Experimental results

composition & method & unit cell \\
\hline
CsSb2Se4 & experiment & a = 7.051 Å, b = 9.806 Å, c = 6.523 Å \\
ErCo6Ge6 (P6/mmm, YCo6Ge6 type) & experiment & a = 5.074 Å, c = 3.91 Å \\
Ni2MnGa (Fm-3m, L2_1 austenite) & experiment & a = 5.823 Å \\
Pb10(VO4)6Cl2 (apatite) & experiment & c = 7.33 Å \\
KHS (Fm-3m, B1 (rock-salt), high-temperature phase, above 180 C) & experiment & a = 6.62 Å \\
K2PbCu(NO2)6 (orthorhombic, 276 K) & experiment & a = 10.741 Å, b = 10.734 Å, c = 10.538 Å \\
K7U6F31 (R-3, rhombohedral, hexagonal axes) & experiment & a = 15.09 Å, c = 10.38 Å \\
SiO2 (high quartz (hexagonal), high-temperature form, called alpha in source) & experiment & a = 5.01 Å, c = 5.47 Å \\
Sn (white tin, tetragonal) & experiment & a = 5.832 Å, c = 3.181 Å \\
Pd3B (Fe3C type, orthorhombic) & experiment & a = 5.463 Å, b = 7.567 Å, c = 4.852 Å \\
DyMnB4 (YCrB4 type, 298 K) & experiment & c = 3.437 Å \\
Gd2Fe2C3 (primitive hexagonal) & experiment & a = 8.388 Å, c = 10.26 Å \\